Laboratory data

CaCO3 (R-3c, (10-11) face, calcite, fracture surface energy, may include dissipation, 293 K) | experimental | surface energy 0.35 J/m²
CaCO3 (calcite, cleavage rhomb face, natural crystal, in liquid nitrogen, 77 K) | experimental | surface energy 0.23 J/m²
CaCO3 (R-3c, (10-14) face, calcite) | experimental | surface energy 0.23 J/m²
CaF2 ((111) face) | experimental | surface energy 0.51 J/m²
Si (fracture surface energy by cleavage, in liquid N2, 77 K) | experimental | surface energy 1.8 J/m²
NaBr ((001) face, extrapolated to 0 K, 0 K) | experimental | surface energy 0.178 J/m²
CaF2 ((111) face, 298 K) | experimental | surface energy 0.45 J/m²
CaCO3 (solid-vapour) | experimental | surface energy 0.23 J/m²
Si | experimental | surface energy 1.24 J/m²
Ni ((110) face, reported as surface stress, near melting point, in high vacuum, 1492 K) | experimental | surface energy 1.9 J/m²
NaCl ((001) face, in liquid nitrogen, 77 K) | experimental | surface energy 0.317 J/m²
LiF ((100) face, NaCl structure) | experimental | surface energy 0.34 J/m²